Experimental results

Researchers measured C (Fd-3m, diamond, indirect, 300 K) and found that its band gap is 5.5 eV.
When Ba7Sn5S15 (hexagonal, approximate) is measured, the band gap is 2.3 eV.
Researchers measured CdTe (film, polycrystalline film, 298 K) and found that its band gap is 1.5 eV.
When BaCuSF (P4/nmm, bulk, undoped, 298 K) is measured, the band gap is 3.2 eV.
Researchers measured GaN (direct, approximate) and found that its band gap is 3.4 eV.
When CdTe (300 K) is measured, the band gap is 1.4 eV.
Researchers measured InSb (direct, at zone centre, 0 K) and found that its band gap is 0.2 eV.
Researchers measured GaN (direct) and found that its band gap is 3.5 eV.
When GaSb (0 K value from Varshni fit, 0 K) is measured, the band gap is 0.8 eV.
When CuGaSe2 (I-42d, chalcopyrite, direct) is measured, the band gap is 1.7 eV.
Researchers measured C (diamond, low temperature) and found that its band gap is 5.5 eV.
When ZnO (bulk, experimental value) is measured, the band gap is 3.4 eV.
When AlF3 (amorphous, film) is measured, the band gap is 11.0 eV.
When InAs (thermal gap, 298 K) is measured, the band gap is 0.3 eV.
When Cu2ZnSiS4 (Pmn21, wurtz-stannite, indirect, 300 K) is measured, the band gap is 3.0 eV.
When Sn17Zn7P22Br8 (clathrate-I, thermal gap from intrinsic conductivity, temperature-dependent conductivity) is measured, the band gap is 0.1 eV.
Researchers measured SiC (indirect) and found that its band gap is 2.8 eV.
Researchers measured Sb2Se3 (direct) and found that its band gap is 1.2 eV.
Researchers measured GaSb (F-43m, sphalerite) and found that its band gap is 0.7 eV.
Researchers measured PbS (Fm-3m, cubic, direct, 77 K) and found that its band gap is 0.3 eV.
Researchers measured SiC (P63mc, 4H, exciton energy gap, at 4.2 or 6 K) and found that its band gap is 3.3 eV.
When FeSi2 (Cmce, β, direct, approximate) is measured, the band gap is 0.8 eV.
Researchers measured CdS (film, cubic, undoped, electron beam evaporated) and found that its band gap is 2.4 eV.
Researchers measured Si (intrinsic, pure, 300 K) and found that its band gap is 1.1 eV.